HgO (powder, yellow, 298 K) by measurement -> formation enthalpy -90.18 kJ/mol
AgInTe2 by measurement -> formation enthalpy -123 kJ/mol
FeS2 (Pa-3, pyrite, 298 K) by measurement -> formation enthalpy -172 kJ/mol
N2H5ClO4 (solid) by measurement -> formation enthalpy -180 kJ/mol